| composition | density [g/cm³], experimental |
|---|---|
| SiC (whisker) | 3.2 |